Measurements on Mg12Ce (Mg12Ce(II), orthorhombic oI338) yield a unit cell of a = 10.33 Å, b = 10.33 Å, c = 77.5 Å.
Measurements on Ta2C (P-3m1, Mo2C type, pseudohexagonal) yield a unit cell of a = 3.1 Å, c = 4.94 Å.
By experiment, one obtains for FeAsS (arsenopyrite, pseudo-orthorhombic cell) a unit cell of a = 9.57 Å, b = 5.67 Å, c = 6.43 Å.
By experiment, one obtains for ZnSe (single lattice constant listed, cubic cell) a unit cell of a = 5.67 Å.
Measurements on Co2Ge (P63/mmc, NiAs type, composition may deviate from nominal) yield a unit cell of a = 3.93 Å, c = 5 Å.
Measurements on Cu2ZnGeS4 (orthorhombic) yield a unit cell of a = 7.51 Å.
By experiment, one obtains for Pr0.67Sr0.33Mn0.96Fe0.04O3 (ceramic, orthorhombic perovskite, 298 K) a unit cell of a = 5.45 Å, b = 7.71 Å, c = 5.48 Å.
By experiment, one obtains for BaB2Si2O8 (maleevite) a unit cell of a = 8.17 Å, b = 8.18 Å, c = 9.04 Å.
By experiment, one obtains for MoO2 (distorted rutile, rutile-type subcell of distorted form) a unit cell of a = 4.86 Å, c = 2.79 Å.
By experiment, one obtains for KCa2Si8O18(OH)(H2O)6 (rhodesite) a unit cell of a = 23.42 Å, b = 6.55 Å, c = 7.05 Å.
By experiment, one obtains for YN (Fm-3m, B1) a unit cell of a = 4.89 Å.
By experiment, one obtains for FeSO4(OH)(H2O)3 (amarantite) a unit cell of a = 8.9 Å, b = 11.56 Å, c = 6.64 Å.